Reported measurements

Pb3Te0.667Ga3.334Si1.999O14 (trigonal) | lab-measured | density 6.552 g/cm³